Measurements on Ta (Im-3m, bcc) yield an elastic constant C12 of 156 GPa.
By experiment, one obtains for Fe3O4 (magnetite, spinel, 298 K) an elastic constant C12 of 108 GPa.
By experiment, one obtains for CsFe(SO4)2(H2O)12 (alum) an elastic constant C12 of 15 GPa.
By experiment, one obtains for NH4H2PO4 (293 K) an elastic constant C12 of 4 GPa.